Values from experiment

As measured, HgTe is found to have a zone-centre TO phonon of 116 cm⁻¹.